Reported measurements

Al45Cu65Y10 (I41/amd, BaCd11 type) | experimental | unit cell a = 10.277 Å, c = 6.584 Å
Mg(PO3OH)(H2O)7 (phosphorrösslerite) | experimental | unit cell a = 6.6 Å, b = 25.36 Å, c = 11.35 Å
Ca5(SiO4)2(SO4) (ternesite, setting with c < a < b) | experimental | unit cell c = 6.85 Å
TlCl (Pm-3m, CsCl type, 298 K) | experimental | unit cell a = 3.834 Å